- Al2O3 (ceramic, 99.5% pure, 293 K): thermal conductivity (experimental) 34.6 W/(m K)
- CaO (373 K): thermal conductivity (experimental) 15.2 W/(m K)
- Al (99.5% commercial purity, 293 K): thermal conductivity (experimental) 221 W/(m K)
- CrB2: thermal conductivity (experimental) 22.2 W/(m K)
- Pb0.999In0.001Te0.999I0.001 (polycrystal, n-type, SPS bulk, 300 K): thermal conductivity (experimental) 2.5 W/(m K)
- ThO2 (corrected to zero porosity, 373 K): thermal conductivity (experimental) 10.3 W/(m K)
- KCr(SO4)2(H2O)12 (typical value, depends on purity and specimen size, 0.2 K): thermal conductivity (experimental) 0.05 W/(m K)
- Pb (pure, 373 K): thermal conductivity (experimental) 34.1 W/(m K)
- Cd (pure, redistilled, cast, 223 K): thermal conductivity (experimental) 94.3 W/(m K)
- SiC (cubic, 1073 K): thermal conductivity (experimental) 25.5 W/(m K)
- CdSb (Ge-doped, p-type, 298 K): thermal conductivity (experimental) 2 W/(m K)
- C (graphite, pyrolytic, in the basal plane, 400 K): thermal conductivity (experimental) 1390 W/(m K)